Reported measurements

According to lab measurements, Na2CaMg5Si8O22F2 (at 589 nm, fluor-richterite, monoclinic amphibole, middle principal value) has a refractive index of 1.614.
According to lab measurements, InP (at 1550 nm) has a refractive index of 3.17.
In the laboratory, SiO2 (at 589 nm, low cristobalite (β-cristobalite in source's naming), in the basal plane) shows a refractive index of 1.487.
According to lab measurements, Ag3AsS3 (at 633 nm, in the basal plane) has a refractive index of 2.98.